The bandgap is 0 eV for ThAl3 and 0 eV for Ir5Th.